Researchers measured Pb2CO3Cl2 (P4/mbm, at 589 nm, phosgenite, in the basal plane) and found that its refractive index is 2.1181.
When Te (at 874 nm, hexagonal, along c) is measured, the refractive index is 7.14.
When Au (film, at 550 nm) is measured, the refractive index is 0.33.
When Fe2(SO4)3(H2O)9 (at 671 nm, coquimbite, along c) is measured, the refractive index is 1.5468.
Researchers measured TlClO4 (Pnma, at 589 nm, orthorhombic (H2 type), least principal value) and found that its refractive index is 1.6427.
Researchers measured Al (at 600 nm) and found that its refractive index is 0.97.
Researchers measured NH4B5O6(OH)4 (P21/c, at 589 nm, larderellite, least principal value) and found that its refractive index is 1.509.
Researchers measured Cu2Cl(OH)3 (at 589 nm, atacamite, anisotropic crystal) and found that its refractive index is 1.86.